- Mg2As2O7 (C2/m, thortveitite type, shortest Mg-O, sixfold Mg, for Mg-O): bond length (measured) 2 Å
- Ag2PbO2 (C2/c, shorter of two distances, for Pb-O): bond length (measured) 2.3 Å
- NaBi (P4/mmm, tetragonally distorted CsCl (AuCu type), for Na-Bi): bond length (measured) 3.4 Å
- LaCl (R-3m, ZrBr type, for La-Cl): bond length (measured) 2.9 Å
- K2TiCl6 (Fm-3m, K2PtCl6 type, for Ti-Cl): bond length (measured) 2.4 Å
- Yb2SiO5 (RE Oxy B type, mean over 6-coordinated Yb site, for Yb-O): bond length (measured) 2.2 Å
- YCrB4 (Pbam, YCrB4 type, for Y-B): bond length (measured) 2.6 Å
- Ce(IO3)4H2O (I2 site, two bonds of this length, for I-O): bond length (measured) 1.8 Å
- Mn2GeS4 (shortest of several Mn-S distances, for Mn-S): bond length (measured) 2.5 Å
- Cs2Re3Br11 (longer of two metal-metal distances in Re3 cluster, for Re-Re): bond length (measured) 2.5 Å
- CsH3(SeO3)2 (phase I, shortest Cs-O contact, Cs-O(5), for Cs-O, 298 K): bond length (measured) 3.1 Å
- BaO (average, coordination number 6, for Ba-O): bond length (measured) 2.8 Å
- Eu2SnS5 (Sn1 site, shortest of four bonds, for Sn-S): bond length (measured) 2.4 Å
- U3Si (for U-Si): bond length (measured) 2.9 Å
- CsI (Pm-3m, CsCl type, for Cs-I): bond length (measured) 4 Å
- Ag2Se (film, α, low-temperature, oP12, for Ag-Se): bond length (measured) 2.5 Å